Reported measurements

LiCl (intrinsic) by measurement -> activation energy of ionic conduction 1.47 eV
CuI (ß, for Cu) by measurement -> activation energy of ionic conduction 1.1 eV
Y0.2Ce0.8O1.9 (for O, 1123 to 1273 K) by measurement -> activation energy of ionic conduction 0.68 eV
La0.9Sr0.1GaO2.95 (perovskite, extrinsic, acceptor-doped, for O) by measurement -> activation energy of ionic conduction 0.81 eV
La0.9Sr0.1Ga0.8Ni0.2O3 (in air, for O) by measurement -> activation energy of ionic conduction 1 eV
PbF2 (ß, for F) by measurement -> activation energy of ionic conduction 0.6 eV
LiB3O5 (Pna21, extrinsic, flux-grown, bulk conductivity, for Li, along z) by measurement -> activation energy of ionic conduction 0.35 eV
KCl (intrinsic, from sigma = A exp(-E/RT), for K, 673 to 973 K) by measurement -> activation energy of ionic conduction 2.1509 eV
NH4NO3 (powder, solid, pressed powder, below 84 C transition, 321 to 357 K) by measurement -> activation energy of ionic conduction 0.75 eV
NaCl (intrinsic, vacancy contribution, for Na) by measurement -> activation energy of ionic conduction 1.86 eV
NaCl (intrinsic, enhanced high-temperature stage I' after subtracting cation part, attributed to anion vacancies along subgrain boundaries, for Cl) by measurement -> activation energy of ionic conduction 2.7 eV
LiF (Fm-3m, NaCl structure, close to melting point) by measurement -> activation energy of ionic conduction 1.99 eV
NaAl11O17 (β-alumina, from σT; non-stoichiometric, Na-rich (Na1+xAl11O17+x/2, x = 0.20 to 0.30), for Na, in the basal plane) by measurement -> activation energy of ionic conduction 0.164 eV
(ZrO2)0.91(Y2O3)0.09 (fluorite, dopant percentage taken as mol%, for O) by measurement -> activation energy of ionic conduction 0.8 eV
Li6PS5Cl (for Li) by measurement -> activation energy of ionic conduction 0.33 eV
LiCl (polycrystal, 303 to 623 K) by measurement -> activation energy of ionic conduction 0.59 eV
LiIO3 (α (hexagonal), at 100 Hz, below the 243 K superionic transition, for Li, along c) by measurement -> activation energy of ionic conduction 0.29 eV
AgI (Im-3m, α, approximate, for Ag) by measurement -> activation energy of ionic conduction 0.09 eV
RbAg4I5 (for Ag) by measurement -> activation energy of ionic conduction 0.07 eV
KAl11O17 (β-alumina, for K) by measurement -> activation energy of ionic conduction 0.28 eV
Hf0.92Y0.16O2.08 (for O) by measurement -> activation energy of ionic conduction 1.12 eV
(ThO2)0.92(Y2O3)0.08 (dopant percentage taken as mol%, for O) by measurement -> activation energy of ionic conduction 1.1 eV
SnCl2(H2O)2 (for H) by measurement -> activation energy of ionic conduction 0.92 eV
AgI (α, superionic phase, above 147 C, for Ag) by measurement -> activation energy of ionic conduction 0.05 eV
La0.9Sr0.1Ga0.8Ni0.2O3 (low oxygen partial pressure, for O) by measurement -> activation energy of ionic conduction 0.77 eV
LiI (low-temperature range, from ln(sigma) vs 1/T, 303 to 423 K) by measurement -> activation energy of ionic conduction 0.3645 eV
BaCe0.4Zr0.4Gd0.1Dy0.1O3 (ceramic, total conductivity, wet nitrogen, oxygen-deficient, for H) by measurement -> activation energy of ionic conduction 0.59 eV
TlAl11O17 (β-alumina, for Tl) by measurement -> activation energy of ionic conduction 0.355 eV
Bi1.67Y0.33O3 (for O) by measurement -> activation energy of ionic conduction 0.8 eV
(ZrO2)0.97(Y2O3)0.03 (for O, 1123 to 1273 K) by measurement -> activation energy of ionic conduction 0.8 eV
KCl (extrinsic, low-temperature range, 523 to 723 K) by measurement -> activation energy of ionic conduction 0.99099 eV
LiTi2(PO4)3 (rhombohedral NASICON, for Li) by measurement -> activation energy of ionic conduction 0.48 eV